SiO2 (amorphous, molecular oxygen diffusing in silica, for O2) | experimental | activation energy of diffusion 1.17 eV
Nb (for V, 1273 to 1673 K) | experimental | activation energy of diffusion 3.69 eV
SiO2 (amorphous, film, P powder source, sealed tube, oxide remained amorphous, for P, 1043 to 1368 K) | experimental | activation energy of diffusion 1.7 eV
Si (neutral-vacancy component of diffusivity, for As) | experimental | activation energy of diffusion 3.44 eV
Cu (dilute impurity, for As) | experimental | activation energy of diffusion 1.83 eV
Ni (for Al) | experimental | activation energy of diffusion 2.7753 eV
Si (intrinsic, for Sb) | experimental | activation energy of diffusion 3.98 eV
Fe2SiO4 (olivine, M1 site, high-temperature region, for Mg, 1398 to 1473 K) | experimental | activation energy of diffusion 2.55 eV
ZnS (sulphur pressure 0.5 atm, for S, 973 to 1163 K) | experimental | activation energy of diffusion 3.4 eV
SiO2 (amorphous, for D2) | experimental | activation energy of diffusion 0.455 eV
Si (same for neutral and p/ni-dependent terms, for B) | experimental | activation energy of diffusion 3.46 eV
Fe (α, for N) | experimental | activation energy of diffusion 0.78769 eV
GaAs (high arsenic pressure, for S) | experimental | activation energy of diffusion 2.6 eV
Nb (Im-3m, bcc, high-temperature regime, near and above Debye temperature, for H) | experimental | activation energy of diffusion 0.106 eV
CaF2 (Fm-3m, fluorite, intrinsic, for F) | experimental | activation energy of diffusion 2 eV
Ag (dilute impurity diffusion, for Au) | experimental | activation energy of diffusion 1.98 eV
Cd (for Cd) | experimental | activation energy of diffusion 0.8 eV
NaF (powder, higher-temperature range, for Na, 823 to 923 K) | experimental | activation energy of diffusion 2 eV
MgO (given as impurity migration energy, for Be) | experimental | activation energy of diffusion 1.68 eV
Si (Al-rich epitaxial layer source, for Al) | experimental | activation energy of diffusion 3.41 eV
PbSe (for Na, 673 to 1123 K) | experimental | activation energy of diffusion 0.401 eV
Na (bcc, self-diffusion, for Na) | experimental | activation energy of diffusion 0.365 eV
RbCl (extrinsic region, for Na) | experimental | activation energy of diffusion 0.59 eV
InP (furnace anneal, Zn3P2 film source with Al2O3 cap, for Zn, 773 to 873 K) | experimental | activation energy of diffusion 1.35 eV
Si (high-temperature range, for Si) | experimental | activation energy of diffusion 5 eV
Ge (for Cd, 1033 to 1188 K) | experimental | activation energy of diffusion 4.4 eV
Fe (bcc, for N) | experimental | activation energy of diffusion 0.79357 eV
Si (for Si) | experimental | activation energy of diffusion 5.1 eV
Pd (volume diffusion, for Pd) | experimental | activation energy of diffusion 2.67 eV
Ca0.27Na0.73Al1.27Si2.73O8 (plagioclase, in air, for Sr) | experimental | activation energy of diffusion 2.7051 eV
Si0.47Ge0.53 (for Sn) | experimental | activation energy of diffusion 3.88 eV
Fe (α, for H) | experimental | activation energy of diffusion 0.0684 eV